LiF (fcc, 300 K) by measurement -> volume thermal expansion coefficient 99 10⁻⁶/K
CaCO3 (R-3c, calcite, 300 K) by measurement -> volume thermal expansion coefficient 19.3 10⁻⁶/K
K2SO4 (78 to 195 K) by measurement -> volume thermal expansion coefficient 70 10⁻⁶/K
FeCl3 (mean over range, 79 to 195 K) by measurement -> volume thermal expansion coefficient 60 10⁻⁶/K
PbTiO3 (ceramic, tetragonal perovskite, mean up to Curie temperature of 490 C) by measurement -> volume thermal expansion coefficient -19.9 10⁻⁶/K
KI (Fm-3m, rock-salt) by measurement -> volume thermal expansion coefficient 123 10⁻⁶/K
CaCO3 (R-3c, calcite, 298 K) by measurement -> volume thermal expansion coefficient 15.4 10⁻⁶/K
CoAs2 (monoclinic, 300 K) by measurement -> volume thermal expansion coefficient 42 10⁻⁶/K